Reported measurements

| compound | heat capacity [J/(mol K)], measured |
|---|---|
| V2O4 (298 K) | 117.1 |
| Sb2O3 (previously fused, 291 to 373 K) | 113 |
| S (rhombic, 298.15 K) | 22.5 |
| Ga | 26.3 |
| Gd2O3 (cubic, 293 K) | 94 |
| Sn38Sb8I8 (clathrate, 300 K) | 1365 |
| ZrSiO4 (corrected for Fe2O3 and excess SiO2, 294.8 K) | 97.8 |
| Ta (293 K) | 25.01 |
| SiO2 (crII, crystalline, low-temperature phase, 298.15 K) | 44.602 |
| Os (hcp, 273 K) | 24.6 |
| ZnS (F-43m, sphalerite, 298 K) | 45.756 |
| BaCO3 (witherite, 296 K) | 85 |
| NiSe2 (298.15 K) | 74.5 |
| SiO2 (amorphous, mean over 0 to 100 C, 273 to 373 K) | 43.5 |
| Sb2O5 (cubic, 298 K) | 117.69 |
| AgIO3 (298 K) | 102.93 |
| Ti3SiC2 (ceramic, 298 K) | 110 |
| CuO (298 K) | 42.3 |
| SrCO3 (298 K) | 81 |
| Al (273 K) | 23.5 |
| NiF2 (298 K) | 64.1 |
| UO2(NO3)2(H2O)3 (298.15 K) | 320.1 |
| Fe (mean over temperature range, 273 to 373 K) | 26.4 |
| Li (298 K) | 24.18 |